Experimental results

formula & method & bond length [Å] \\
\hline
(NSF)4 (P-421c, longer of two N-S bonds, for N-S) & experiment & 1.66 \\
Cs3Re3Cl12 (bridging Cl, for Re-Cl) & experiment & 2.39 \\